- Fe2SiO4 (fayalite, along a): linear thermal expansion coefficient (measured) 9.9 10⁻⁶/K
- LiAlSiO4 (β-eucryptite, Al/Si disordered, crystallised from glass, along c, 20 to 298 K): linear thermal expansion coefficient (measured) -8.5 10⁻⁶/K
- CaO (ceramic, mean up to the upper temperature): linear thermal expansion coefficient (measured) 15 10⁻⁶/K
- Y3Al5O12 (garnet, 300 K): linear thermal expansion coefficient (measured) 6.2 10⁻⁶/K
- Pt (573 K): linear thermal expansion coefficient (measured) 9.8 10⁻⁶/K
- Th (Fm-3m, fcc, 273 to 373 K): linear thermal expansion coefficient (measured) 10 10⁻⁶/K
- Cr (293 K): linear thermal expansion coefficient (measured) 4.9 10⁻⁶/K
- TaC (cubic): linear thermal expansion coefficient (measured) 6.3 10⁻⁶/K